- LiH3(SeO3)2 (298 K): piezoelectric coefficient d24 (experimental) -12.8 pC/N
- LiH3(SeO3)2: piezoelectric coefficient d24 (experimental) -12.8 pC/N
- PbMg0.24Nb0.48Ti0.28O3 (PMN-28%PT, orthorhombic-type constants): piezoelectric coefficient d24 (experimental) 150 pC/N
- NH4B5O8(H2O)4: piezoelectric coefficient d24 (experimental) 6.7 pC/N